Experimental results

SiC (6H, deep B centre, doublet component, B-diffused, for B) by measurement -> defect level above the valence band 0.63 eV
CdTe (Bi-related level in Bi-doped semi-insulating material, site not established, for Bi) by measurement -> defect level above the valence band 0.73 eV
Ge (electron-irradiated, p-type after irradiation, level depends on charge state, for divacancy) by measurement -> defect level above the valence band 0.08 eV
GaAs (second acceptor level, Ga site, for Cu) by measurement -> defect level above the valence band 0.45 eV